Experiments find that LiCl has a Schottky defect formation energy of 2.1 eV. Experiments find that NH4Cl (solid) has a Schottky defect formation energy of 2.2 eV. Experiment gives LiI (Fm-3m, rock salt) a Schottky defect formation energy of 1.1 eV. Experiment gives LiCl (NaCl type) a Schottky defect formation energy of 2.1 eV. Experiments find that RbCl has a Schottky defect formation energy of 2.5 eV.